Task: give the experimental result for SnS (herzenbergite).
Answer: unit cell a = 11.19 Å, b = 3.98 Å, c = 4.33 Å

Task: give the experimental result for Sr9In(PO4)7 (rhombohedral, high-temperature modification, hexagonal setting, 823 K).
Answer: unit cell a = 10.69 Å, c = 19.93 Å

Task: give the experimental result for AuF3 (P6122, AuF3 type, hexagonal).
Answer: unit cell a = 5.15 Å, c = 16.26 Å

Q: What unit cell has been measured for K2ZrSi3O9 (P63/m, wadeite)?
A: a = 6.89 Å, c = 10.17 Å.

Q: What unit cell has been measured for Tl0.5Pb0.5Sr2CuO5 (P4/mmm, polycrystal, 1201, metallic sample, 850 C in air, quenched, oxygen nonstoichiometric)?
A: a = 3.73 Å, c = 9.01 Å.

Q: What unit cell has been measured for ThBe13 (Fm-3c, polycrystal, NaZn13 type)?
A: a = 10.39 Å.

Task: give the experimental result for RbBr (fcc, extrapolated from room temperature to static limit, zero-point motion removed, 0 K).
Answer: unit cell a = 6.78 Å

Task: give the experimental result for CuFe2S3 (cubanite).
Answer: unit cell a = 6.47 Å, b = 11.12 Å, c = 6.23 Å

Task: give the experimental result for Na2Si2O5 (natrosilite (β), natural).
Answer: unit cell a = 12.3 Å, b = 4.88 Å

Task: give the experimental result for BeCo (cubic).
Answer: unit cell a = 2.61 Å

Q: What unit cell has been measured for FeS (high-temperature form, NiAs type)?
A: a = 3.45 Å.

Task: give the experimental result for Mg2Al4Si5O18 (cordierite, hexagonal).
Answer: unit cell a = 9.78 Å, c = 9.34 Å